Experimental results

According to lab measurements, Au (300 K) has a Seebeck coefficient of 2.08 μV/K.